| compound | spin-orbit splitting of the valence band [eV], measured |
|---|---|
| CdS (77 K) | 0.062 |
| ZnS (F-43m, sphalerite) | 0.07 |